## Fe (295 K)
Measured results
spin-wave stiffness: 266 meV Å²

## Fe0.615Ge0.385 (amorphous, film, near 0 K, from Bloch-law slope of magnetisation, 0 K)
Measured results
spin-wave stiffness: 80.5 meV Å²

## Co2MnSi (Heusler, 298 K)
Measured results
spin-wave stiffness: 580 meV Å²

## La0.66(Pb0.67Ca0.33)0.34MnO3 (from low-temperature magnetization at 10 kOe)
Measured results
spin-wave stiffness: 165 meV Å²

## Fe (D0, low-temperature limit)
Measured results
spin-wave stiffness: 311 meV Å²

## Co
Measured results
spin-wave stiffness: 510 meV Å²

## La0.8Sr0.2MnO3 (polycrystal, perovskite, 6 K)
Measured results
spin-wave stiffness: 130 meV Å²

## Co (295 K)
Measured results
spin-wave stiffness: 500 meV Å²

## Fe75P15C10 (amorphous, approximate, long-wavelength spin waves)
Measured results
spin-wave stiffness: 120 meV Å²

## Fe (bcc, 298 K)
Measured results
spin-wave stiffness: 281 meV Å²

## La0.8Sr0.2MnO3 (perovskite, 250 K)
Measured results
spin-wave stiffness: 89 meV Å²

## LaCo13 (Fm-3c, NaZn13 type)
Measured results
spin-wave stiffness: 418 meV Å²